Experiment gives CuFeS2 (I-42d, chalcopyrite, magnetically split spectrum, for Fe, 298 K) a quadrupole splitting of 0.05 mm/s.
Experiments find that Li0.83FePS3 (Fe(B) site, reduced iron, for Fe, 298 K) has a quadrupole splitting of 0.53 mm/s.
Experiments find that FeSi2 (Cmce, beta, first doublet, for Fe, 500 K) has a quadrupole splitting of 0.4 mm/s.
Experiment gives (Y0.84Sr0.16)Sr2Cu2.77Fe0.01(SO4)0.22O6.12 (Pmmm, polycrystal, species A, fourfold planar Cu(1) site, for Fe, 298 K) a quadrupole splitting of 2 mm/s.
Experiments find that FeTiO3.30 (film, octahedral Fe3+ site, epitaxial film, paramagnetic, for Fe, 298 K) has a quadrupole splitting of 0.58 mm/s.
Experiment gives FeF2 (at low temperature, for Fe) a quadrupole splitting of 2.9 mm/s.
Experiments find that FeCO3 (siderite, mineral in R-coal sample, for Fe, 298 K) has a quadrupole splitting of 1.8 mm/s.
Experiment gives Li1.10FeS2 (iron site 2, 55% intensity, for Fe) a quadrupole splitting of 1.2 mm/s.
Experiments find that K0.9Na0.1Al1.7Fe0.2Mg0.1AlSi3O10(OH)2 (mica, octahedral Fe2+, 5% of area, for Fe, 298 K) has a quadrupole splitting of 2.1 mm/s.
Experiments find that SrFe12O19 (P63/mmc, powder, magnetoplumbite, 4f1 site, for Fe, 298 K) has a quadrupole splitting of 0.19 mm/s.
Experiments find that FeOOH (β, for Fe, 300 K) has a quadrupole splitting of 0.7 mm/s.
Experiment gives Mg3Si4O10(OH)2 (talc, Fe impurity in natural mineral, for Fe, 300 K) a quadrupole splitting of 2.7 mm/s.
Experiments find that CuFeO2 (magnetically ordered state, for Fe, 4.2 K) has a quadrupole splitting of 0.62 mm/s.
Experiments find that Fe0.9O (Fe2+ site B, for Fe, 297 K) has a quadrupole splitting of 0.78 mm/s.
Experiments find that Fe1.80Sn0.20O3 (powder, corundum-related alpha-Fe2O3 type, both magnetic sextets, printed sign negative, for Fe, 298 K) has a quadrupole splitting of 0.1 mm/s.
Experiments find that Ba1.16Fe2.32Ti5.68O16 (I4/m, ceramic, hollandite, Fe3+ doublet 1 (63%), unirradiated, for Fe, 300 K) has a quadrupole splitting of 0.88 mm/s.
Experiments find that BaFe11MnO19 (hexaferrite, 12k site, for Fe, 80 K) has a quadrupole splitting of 0.42 mm/s.
Experiments find that Bi1.6Fe0.4Ti2O7 (Fd-3m, pyrochlore, Fe3+ doublet 1, A site, 51% fraction, for Fe, 298 K) has a quadrupole splitting of 1.1 mm/s.
Experiments find that Gd1.85Sr0.15Cu0.95Fe0.05O4 (polycrystal, T', D site (interstitial oxygen), for Fe, 295 K) has a quadrupole splitting of 0.9 mm/s.
Experiment gives Gd2Fe14B (4e site, for Fe, 298 K) a quadrupole splitting of 0.37 mm/s.
Experiment gives Fe3(PO4)2(H2O)8 (vivianite, Fe2+ at M2; second natural sample, partly oxidised, for Fe, 298 K) a quadrupole splitting of 2.9 mm/s.
Experiment gives La0.75Ca0.25Mn0.98Fe0.02O3 (for Fe, 298 K) a quadrupole splitting of 0.18 mm/s.
Experiments find that Fe1.33Nb2.67Se10 (site A doublet, octahedral chain, for Fe, 300 K) has a quadrupole splitting of 1 mm/s.